Experimental results

Experiments find that TiN (fcc, 293 K) has a thermal conductivity of 19.3 W/(m K). Experiments find that TiN (ceramic, pressed and sintered, 298 K) has a thermal conductivity of 29 W/(m K). Experiment gives Ga2O3 (β, along [001]) a thermal conductivity of 13 W/(m K). Experiments find that Be (polycrystal, grade O-30H, contains minor BeO) has a thermal conductivity of 215 W/(m K). Experiment gives TaC (2000 K) a thermal conductivity of 40 W/(m K). Experiments find that Be (hexagonal, 298 K) has a thermal conductivity of 200 W/(m K). Experiment gives TiC (Fm-3m, NaCl type) a thermal conductivity of 17.17 W/(m K). Experiments find that SiO2 (quartz, in the basal plane, 741 K) has a thermal conductivity of 4.44 W/(m K). Experiments find that Fe has a thermal conductivity of 73 W/(m K). Experiment gives UO2 (373 K) a thermal conductivity of 8.37 W/(m K). Experiment gives Ag0.80Au0.20 (298 K) a thermal conductivity of 99.2 W/(m K). Experiments find that Ga2O3 (β, along [010], 298 K) has a thermal conductivity of 22 W/(m K).